compound & method & elastic constant C22 [GPa] \\
\hline
MgSiO3 (enstatite (orthorhombic pyroxene), 298 K) & experiment & 177.9 \\
P (black phosphorus, axis 2 zigzag) & experiment & 178.6 \\
CaMgSi2O6 (diopside) & experiment & 171 \\
Fe2SiO4 (fayalite, 440 K) & experiment & 166.1 \\
HIO3 (α, constant electric field) & experiment & 58 \\
NaMgF3 (orthorhombic perovskite, 298 K) & experiment & 147.3 \\
NH3SO3 (orthorhombic, 293 K) & experiment & 43.23 \\
CaAl2Si2O8 (anorthite, treated as monoclinic, 298 K) & experiment & 205 \\
NH4LiSO4 (285.15 K) & experiment & 44.31 \\
(NH4)2BeF4 (200 K) & experiment & 22.5 \\
BaSO4 (barytes) & experiment & 78.5 \\
Mg2SiO4 (forsterite, 700 K) & experiment & 188 \\
Mg2SiO4 (forsterite, 298 K) & experiment & 199.8 \\
FeSO4(H2O)7 (monoclinic, 298 K) & experiment & 37.6 \\
Mn2SiO4 (olivine, 298 K) & experiment & 165.6 \\
Na2Al2Si3O10(H2O)2 (natrolite, 298 K) & experiment & 65.7 \\
Ba2NaNb5O15 & experiment & 247 \\
BaMgF4 (293 K) & experiment & 81 \\
K2SO4 (orthorhombic, 293 K) & experiment & 56.53 \\
SiO2 (coesite, 298 K) & experiment & 230.4 \\
(NH4)2SO4 (293 K) & experiment & 29.81 \\
BaTiO3 (perovskite, ferroelectric, constant electric field, 298 K) & experiment & 211 \\
Mg1.826Fe0.162SiO4 (olivine, 298 K) & experiment & 196 \\
Co2SiO4 (olivine, 298 K) & experiment & 194.7 \\
Ba2NaNb5O15 (orthorhombic mm2, constant electric field) & experiment & 247 \\
Al2SiO4F2 (topaz) & experiment & 349.1 \\
Gd2(MoO4)3 (orthorhombic, point group mm2) & experiment & 71 \\
NaAlSi3O8 (low albite, x2 parallel to b, x1 perpendicular to b and c) & experiment & 183.5 \\
Mg0.85Fe0.15SiO3 (orthopyroxene, orthopyroxene, 85% enstatite) & experiment & 165.4 \\
BaSO4 (barite, 298 K) & experiment & 78.1 \\
Fe2SiO4 (fayalite, 300 K) & experiment & 170.6 \\
MgSiO3 (enstatite, 298 K) & experiment & 178 \\